{"formula": "Zr2Pd (amorphous, melt-spun metallic glass, nominal composition)", "source": "measured", "density [g/cm³]": 7.8}
{"formula": "Au (hard drawn)", "source": "measured", "density [g/cm³]": 19}
{"formula": "Cu(NH3)2(NO3)2", "source": "measured", "density [g/cm³]": 2.2}
{"formula": "AsS (realgar, mineral, listed as specific gravity)", "source": "measured", "density [g/cm³]": 3.6}
{"formula": "NaIn(WO4)2 (X-ray density)", "source": "measured", "density [g/cm³]": 7.1}
{"formula": "K1.6Mg0.6Al10.4O17 (β''-Al2O3)", "source": "measured", "density [g/cm³]": 3.4}
{"formula": "ReO2 (Pbcn, orthorhombic)", "source": "measured", "density [g/cm³]": 11}
{"formula": "K2B(CN)3 (orthorhombic, calculated from X-ray cell, 150 K)", "source": "measured", "density [g/cm³]": 1.7}
{"formula": "CuSiO2(OH)2 (dioptase)", "source": "measured", "density [g/cm³]": 3.3}
{"formula": "Pb3Sb8S15 (C2/c, fülöppite, calculated from cell)", "source": "measured", "density [g/cm³]": 5.2}
{"formula": "AlB12 (P41212, tetragonal)", "source": "measured", "density [g/cm³]": 2.6}
{"formula": "ScAl3", "source": "measured", "density [g/cm³]": 3}
{"formula": "Cu2S (chalcocite, monoclinic)", "source": "measured", "density [g/cm³]": 5.8}
{"formula": "H2O (ice, hexagonal, 273 K)", "source": "measured", "density [g/cm³]": 0.92}
{"formula": "TiO2 (TiO2(B), monoclinic)", "source": "measured", "density [g/cm³]": 3.7}
{"formula": "Ti (polycrystal, commercial purity, as-supplied)", "source": "measured", "density [g/cm³]": 4.5}
{"formula": "Na2CO3(H2O)10 (monoclinic, 293 K)", "source": "measured", "density [g/cm³]": 1.5}
{"formula": "Tl2Ba2CuO6 (I4/mmm)", "source": "measured", "density [g/cm³]": 8.1}
{"formula": "SiO2 (tridymite, natural mineral, from specific gravity)", "source": "measured", "density [g/cm³]": 2.3}
{"formula": "Mn3O4 (hausmannite, printed as specific gravity)", "source": "measured", "density [g/cm³]": 4.7}
{"formula": "SrC2 (tetragonal)", "source": "measured", "density [g/cm³]": 3.2}
{"formula": "Lu2(SO4)3(H2O)8", "source": "measured", "density [g/cm³]": 3.3}
{"formula": "KH2AsO4 (I-42d, tetragonal)", "source": "measured", "density [g/cm³]": 2.9}
{"formula": "PbWO4 (tetragonal)", "source": "measured", "density [g/cm³]": 8.3}
{"formula": "Rh5Ge3 (experimental, not X-ray)", "source": "measured", "density [g/cm³]": 11}
{"formula": "CaAl2(Al2Si2O10)(OH)2 (margarite, specific gravity)", "source": "measured", "density [g/cm³]": 3.1}
{"formula": "Sm2Si2O7 (powder, type F (triclinic))", "source": "measured", "density [g/cm³]": 5.3}
{"formula": "SiO2 (cristobalite, made from quartz glass, reheated to about 1450 C, 298 K)", "source": "measured", "density [g/cm³]": 2.3}
{"formula": "CsO2 (292 K)", "source": "measured", "density [g/cm³]": 3.8}
{"formula": "Nd (hexagonal close-packed, 293 K)", "source": "measured", "density [g/cm³]": 7}
{"formula": "Cu2ZnSnS4 (tetragonal, calculated from X-ray cell)", "source": "measured", "density [g/cm³]": 4.5}
{"formula": "NaAl3(PO4)2(OH)4 (brazilianite, given as specific gravity, natural mineral)", "source": "measured", "density [g/cm³]": 3}